composition, source, Poisson's ratio
"ZnSe (polycrystal, CVD grown)", lab-measured, 0.28
"LiBr (Fm-3m, polycrystal, NaCl structure, Voigt-Reuss-Hill average of single-crystal constants, 298 K)", lab-measured, 0.26